Measured properties

composition, source, activation energy of diffusion [kJ/mol]
"Zr (polycrystal, for Cr, 1218 to 1518 K)", experimental, 137.84
"Co (paramagnetic range, for Zn, 1393 to 1573 K)", experimental, 254.5
"Mo (second of two exponential terms, for Mo, 1360 to 2773 K)", experimental, 549
"InAs (for Ag, 730 to 1200 K)", experimental, 25
"Cu (for H, 723 to 1198 K)", experimental, 38.9
"Fe0.98Ti0.02 (polycrystal, for Fe, 1273 to 1673 K)", experimental, 216.5
"Cr (for V, 1595 to 2041 K)", experimental, 419
"Zr (α, diffusion noted as anisotropic, for O, 673 to 873 K)", experimental, 217
"W (bcc, for W)", experimental, 526.3
"W (for W, 2943 to 3498 K)", experimental, 641
"U (gamma, dilute limit, gamma range, for Cr)", experimental, 91
"Ti (alpha, for Fe, in the basal plane, 877 to 1136 K)", experimental, 144